Values from experiment

Te (along c) was studied experimentally, and its thermal conductivity equals 3.3 W/(m K).

Th (600 K) was studied experimentally, and its thermal conductivity equals 56 W/(m K).

NaN3 (polycrystal, pressed pellet, density 1.765 g/cm3, 341 K) was studied experimentally, and its thermal conductivity equals 1.05 W/(m K).

Ba8Ga15.89Cu0.003Sn30.11 (clathrate-VIII, p-type, 298 K) was studied experimentally, and its thermal conductivity equals 0.7 W/(m K).

As measured, Mo (300 K) is found to have a thermal conductivity of 139.8 W/(m K).

Hf (polycrystal, α, 200 K) was studied experimentally, and its thermal conductivity equals 25 W/(m K).

TiN (773 K) was studied experimentally, and its thermal conductivity equals 23 W/(m K).

Al2O3 (along 60 degrees from hexagonal axis, 300 K) was studied experimentally, and its thermal conductivity equals 46 W/(m K).